Values from experiment

Researchers measured TiN and found that its bulk modulus is 277 GPa. When PbTe (from single-crystal elastic constants, 303.2 K) is measured, the bulk modulus is 41.1 GPa. When CaWO4 (I41/a, scheelite, K' fixed at 4) is measured, the bulk modulus is 68 GPa. Researchers measured Cr2O3 (R-3c, eskolaite, adiabatic, 298 K) and found that its bulk modulus is 234 GPa. Researchers measured Mg2Si2O6 (Pbca, orthoenstatite) and found that its bulk modulus is 115 GPa. When TaC0.994 (polycrystal, 298 K) is measured, the bulk modulus is 344 GPa. When Cu50Zr50 (amorphous) is measured, the bulk modulus is 121.5 GPa. When Al (Rydberg-Vinet fit, updated ruby pressure scale, 300 K) is measured, the bulk modulus is 74.2 GPa. Researchers measured Te (measurement temperature between 1 and 300 K) and found that its bulk modulus is 23 GPa. Researchers measured TiC (Fm-3m, NaCl structure, from elastic constants) and found that its bulk modulus is 242 GPa. When Sc is measured, the bulk modulus is 60 GPa. Researchers measured Mg (P63/mmc, hcp) and found that its bulk modulus is 34.1 GPa. When Si (Fd-3m, diamond, isothermal) is measured, the bulk modulus is 97.9 GPa. Researchers measured ZnSe and found that its bulk modulus is 61.8 GPa. Researchers measured NaI and found that its bulk modulus is 16.5 GPa. When KCl is measured, the bulk modulus is 18.1 GPa. Researchers measured Mg2SiO4 (Fd-3m, ringwoodite (γ, spinel), 300 K) and found that its bulk modulus is 182 GPa. When Al2O3 (sapphire, 298 K) is measured, the bulk modulus is 252 GPa. Researchers measured MnTiO3 (Pnma, perovskite, GdFeO3 type (MnTiO3 III), isothermal) and found that its bulk modulus is 227 GPa. When LiBr (Fm-3m, NaCl structure, Murnaghan fit to 45 kbar) is measured, the bulk modulus is 24.27 GPa. When Al (from single-crystal elastic constants, 413.2 K) is measured, the bulk modulus is 76.8 GPa. Researchers measured Ta (Im-3m, bcc, 298 K) and found that its bulk modulus is 196 GPa. Researchers measured Ca3Fe2Si3O12 (andradite, isothermal) and found that its bulk modulus is 159 GPa. Researchers measured C (diamond) and found that its bulk modulus is 442 GPa. When SiO2 (amorphous) is measured, the bulk modulus is 37.3 GPa. Researchers measured CeB6 (from elastic constants, 200 K) and found that its bulk modulus is 168 GPa. When Ca3Al2(SiO4)3 (Ia-3d, grossular garnet, isothermal, from adiabatic modulus, 600 K) is measured, the bulk modulus is 160.3 GPa. When Yb is measured, the bulk modulus is 13.53 GPa. Researchers measured Mg2SiO4 (Pnma, forsterite, isothermal, 1200 K) and found that its bulk modulus is 107 GPa. Researchers measured SiP2 (298 K) and found that its bulk modulus is 128.4 GPa. Researchers measured RbBr (derived from single-crystal elastic constants, 300 K) and found that its bulk modulus is 13.4 GPa. When CeAl2 is measured, the bulk modulus is 69 GPa.